Reported measurements

Researchers measured PbS (from measured sound speeds, 300 K) and found that its Poisson's ratio is 0.28.